Reported measurements

Researchers measured HF (solid, mean over range, 82 to 179 K) and found that its volume thermal expansion coefficient is 800 10⁻⁶/K.

Researchers measured Sm0.9Ca0.1Ba2Cu3O6.8 (powder, 93 to 173 K) and found that its volume thermal expansion coefficient is 23 10⁻⁶/K.

Researchers measured PbS and found that its volume thermal expansion coefficient is 60 10⁻⁶/K.

When MgSiO3 (R-3, akimotoite (ilmenite type), constant value from linear fit to room-pressure volume data) is measured, the volume thermal expansion coefficient is 24 10⁻⁶/K.